BeO (ceramic, 99.9% purity) was studied experimentally, and its Young's modulus equals 379 GPa.